Task: give the experimental result for MnS (face-centered cubic).
Answer: magnetic order antiferromagnetic

Q: What magnetic order has been measured for Co67.0Gd10.5Mo14.5Ar8.0 (amorphous, film)?
A: ferrimagnetic.